Experimental results

When Cr3C2 (Pnma, Cr3C2 type) is measured, the thermal conductivity is 19.2 W/(m K).
Researchers measured Ni0.78Cr0.22 (approximate, composition from weight percent, 973 K) and found that its thermal conductivity is 23 W/(m K).
Researchers measured C (film, graphene, four-layer graphene, in the basal plane) and found that its thermal conductivity is 1300 W/(m K).
Researchers measured Li (200 K) and found that its thermal conductivity is 88.1 W/(m K).
When Ga (orthorhombic, along b, 293 K) is measured, the thermal conductivity is 16 W/(m K).
Researchers measured MgO (single crystal or low-porosity sintered, 373 K) and found that its thermal conductivity is 36 W/(m K).
When Al (100 to 600 K) is measured, the thermal conductivity is 240 W/(m K).
Researchers measured AlN (ceramic, 170 W/mK grade) and found that its thermal conductivity is 170 W/(m K).
Researchers measured Zn (573 K) and found that its thermal conductivity is 103 W/(m K).
Researchers measured Cr2O3 (bulk, 296 K) and found that its thermal conductivity is 33 W/(m K).
Researchers measured TaN (948 K) and found that its thermal conductivity is 9.54 W/(m K).
Researchers measured Si (polycrystal, LPCVD polysilicon) and found that its thermal conductivity is 34 W/(m K).